composition, source, magnetic order
"Pd2MnSb (Heusler, ordered)", lab-measured, ferromagnetic